Reported measurements

composition, source, unit cell
"Li3Sc2(PO4)3 (P21/n setting with c unique, 293 K)", lab-measured, "a = 8.853 Å, b = 12.273 Å, c = 8.802 Å"
Al6Si2O13 (mullite), lab-measured, a = 7.55 Å
"Gd2Co7B3 (P6/mmm, 298 K)", lab-measured, a = 5.067 Å
MgAl2(SO4)4(H2O)22 (pickeringite), lab-measured, "a = 20.8 Å, b = 24.2 Å, c = 6.17 Å"
"NpSb (Fm-3m, NaCl type)", lab-measured, a = 6.248 Å
"ZnGeP2 (I-42d, chalcopyrite)", lab-measured, "a = 5.47 Å, c = 10.73 Å"
"Mn2O3 (orthorhombically distorted bixbyite, Pcab setting, 298 K)", lab-measured, b = 9.423 Å
NH4CsZnCl4 (orthorhombic), lab-measured, "a = 9.769 Å, b = 7.357 Å, c = 12.944 Å"
ZrC (cubic), lab-measured, a = 4.688 Å
"Au2S (Pn-3m, Cu2O type, metastable compound)", lab-measured, a = 5.02 Å
"Ca10(PO4)6(CO3) (A-type carbonate apatite, monoclinic, unique axis c, gamma 120.36 deg, b = 2a)", lab-measured, "a = 9.557 Å, c = 6.87 Å"
"Ca2(B(OH)4)(AsO4) (I-4, cahnite)", lab-measured, "a = 7.11 Å, c = 6.2 Å"
(NH4)2S2O8, lab-measured, "a = 7.83 Å, b = 8.008 Å, c = 9.505 Å"
InSb (298 K), lab-measured, a = 6.49 Å
Nb2InC, lab-measured, "a = 3.17 Å, c = 14.37 Å"
"SrAl3(PO4)2(OH)5(H2O) (R-3m, goyazite)", lab-measured, "a = 6.97 Å, c = 16.51 Å"
MgAlBO4 (sinhalite), lab-measured, "a = 4.33 Å, b = 9.88 Å, c = 5.68 Å"
Ba3FeRu2O9 (P63/mmc), lab-measured, a = 5.729 Å
"Ag8SiTe6 (γ, cubic, 298 K)", lab-measured, a = 11.523 Å
SrZnSnS4 (orthorhombic), lab-measured, "a = 12.634 Å, b = 20.924 Å, c = 20.859 Å"
TiCr2 (hexagonal), lab-measured, a = 4.932 Å
Pb5S2I6 (monoclinic), lab-measured, b = 4.434 Å
"In2O3 (film, doped, 0.3 at.% Eu/In in spray solution)", lab-measured, a = 10.13 Å
"NbSi2 (P6222, CrSi2 type (C40))", lab-measured, "a = 4.785 Å, c = 6.576 Å"